According to lab measurements, Ag4P2O7 (298 K) has a formation enthalpy of -453 kcal/mol.
In the laboratory, CoS (β, 298 K) shows a formation enthalpy of -19.8 kcal/mol.
In the laboratory, FeCr2O4 (chromite, 298 K) shows a formation enthalpy of -341.9 kcal/mol.
According to lab measurements, H3AsO4 (298 K) has a formation enthalpy of -215.2 kcal/mol.
According to lab measurements, YbH2 (from dissociation pressures) has a formation enthalpy of -43.3 kcal/mol.
According to lab measurements, Al2Te3 (298 K) has a formation enthalpy of -78 kcal/mol.
According to lab measurements, NiI2 (298 K) has a formation enthalpy of -22.4 kcal/mol.
In the laboratory, FeSi2.33 (α-lebeanite, 298 K) shows a formation enthalpy of -14 kcal/mol.
In the laboratory, Na2SO3 (298 K) shows a formation enthalpy of -260.38 kcal/mol.
In the laboratory, InS (298 K) shows a formation enthalpy of -33.6 kcal/mol.
In the laboratory, ZnO2(H2O)2 (298 K) shows a formation enthalpy of -207.6 kcal/mol.
According to lab measurements, U3O8 (α, orthorhombic, 298 K) has a formation enthalpy of -854.4 kcal/mol.
In the laboratory, Na2FeO4 shows a formation enthalpy of -251 kcal/mol.
In the laboratory, Hg2SO4 (298 K) shows a formation enthalpy of -175 kcal/mol.
According to lab measurements, Sr2U3O11 (298 K) has a formation enthalpy of -1242 kcal/mol.
In the laboratory, NbO2 (298 K) shows a formation enthalpy of -194 kcal/mol.
According to lab measurements, K2S2O8 (298 K) has a formation enthalpy of -458.3 kcal/mol.
In the laboratory, SrCO3 (Pnma, strontianite) shows a formation enthalpy of -291.4 kcal/mol.
In the laboratory, Ga2O3 (298 K) shows a formation enthalpy of -255.8 kcal/mol.
According to lab measurements, MgHPO4 has a formation enthalpy of -413.6 kcal/mol.
In the laboratory, HgCl2 (HgCl2 type, 298 K) shows a formation enthalpy of -55 kcal/mol.
According to lab measurements, Na2Mg2Si6O15 (crystalline, not glass, 298 K) has a formation enthalpy of -1771.8 kcal/mol.
According to lab measurements, Na2SO4 (298 K) has a formation enthalpy of -328.3 kcal/mol.
According to lab measurements, RbAl(SO4)2(H2O)3 (298 K) has a formation enthalpy of -797 kcal/mol.